| formula | thermal conductivity [W/(m K)], experimental |
|---|---|
| GaAs (lightly doped, 300 K) | 50 |
| H2O (ice, 253 K) | 2.43 |
| Al2O3 (ceramic, dense, 1273 K) | 6.28 |
| Mo (1773 K) | 82 |
| BaO (400 K) | 3.1 |
| InSb (298 K) | 17.1 |
| BeO (ceramic, α, 99.5% pure, density 2.90 g/cm3, 373 K) | 201 |
| BAs (high-quality mm-sized crystals, 298 K) | 1300 |
| CaF2 (artificial crystal, 309 K) | 9.71 |
| SiO2 (quartz, along c, 273 to 290 K) | 11 |
| Bi2Te3 (approximate, p- and n-type, 298 K) | 1.9 |
| Ge0.88Sn0.12 (film, MBE-grown epitaxial layer) | 2.6 |
| TiO2 (P42/mnm, rutile, along c, 300 K) | 10 |
| Ag (1100 K) | 369.6 |
| MoS2 (film, 2 layers, CVD, in the basal plane, 300 K) | 38.4 |
| Pb (200 K) | 36.7 |
| Pu0.965Ga0.035 (δ, 298 K) | 8.18 |
| Cu (nominal value, 300 K) | 400 |
| Si (diamond cubic, 300 K) | 150 |
| ZnO (hexagonal, mean over a and c axes, impurities below 2.5e18 cm-3, 300 K) | 54 |
| S (yellow, 293 K) | 0.264 |
| Ti (polycrystal, commercially pure, ASTM grade 3, 198 K) | 20.4 |
| Ni0.76Al0.24 (800 K) | 31.82 |
| Pu (ε, 823 K) | 12.62 |
| Sb2Te3 (film, PVD film, total, 298 K) | 3.5 |
| LiYF4 (undoped, 298 K) | 4.3 |
| AlN (ceramic, translucent ceramic) | 95 |
| Te (trigonal, in the basal plane, 298 K) | 1.97 |
| ZrB2 (ceramic, hot-pressed at 1800 C, no additive, 473 K) | 55.1 |
| Zr (crystal bar, 533 K) | 19.2 |
| SiC (F-43m, β, 300 K) | 490 |
| C (graphite, approximate value, in the basal plane, 298 K) | 2000 |